Measured properties

[lab-measured] Mo0.25V0.25Ti1.5Zr0.5Nb: Vickers hardness = 349.9 kgf/mm²
[lab-measured] NiSbS (ullmannite): Vickers hardness = 525 kgf/mm²
[lab-measured] Cr23C6 (approximate value): Vickers hardness = 1050 kgf/mm²
[lab-measured] Ni (polycrystal, recrystallised, HV 10): Vickers hardness = 80 kgf/mm²
[lab-measured] Si3N4 (P31c, (100) face, α, HV 0.3): Vickers hardness = 2830 kgf/mm²
[lab-measured] W (polycrystal, 300 g load, rolled and recrystallized): Vickers hardness = 384 kgf/mm²
[lab-measured] V (polycrystal, electron-beam cast, commercial purity, 300 ppm C): Vickers hardness = 133 kgf/mm²
[lab-measured] Ni0.793W0.207 (film, as-electrodeposited, nanocrystalline, 3.0 nm grains): Vickers hardness = 635 kgf/mm²
[lab-measured] Al5Nb24Ti35V5Zr31 (bcc): Vickers hardness = 325 kgf/mm²
[lab-measured] Cu3As (α (domeykite, cubic)): Vickers hardness = 206 kgf/mm²
[lab-measured] Ni (powder, microhardness of powder particles, 10 um indent diagonal, load-dependent): Vickers hardness = 148 kgf/mm²
[lab-measured] Bi2S3 (Pnma, bismuthinite, 50 g load, natural mineral): Vickers hardness = 170 kgf/mm²
[lab-measured] ZrC: Vickers hardness = 2200 kgf/mm²
[lab-measured] SiC (ceramic, pressureless sintered): Vickers hardness = 2900 kgf/mm²
[lab-measured] Cr (film, approximate, as-deposited hard chrome plating about 100 um thick on stainless steel): Vickers hardness = 780 kgf/mm²
[lab-measured] WSi2 (HV 0.10 (100 gf load)): Vickers hardness = 1200 kgf/mm²